Measured properties

Q: What activation energy of diffusion has been measured for KCl (for Tl, 730 to 1000 K)?
A: 126 kJ/mol.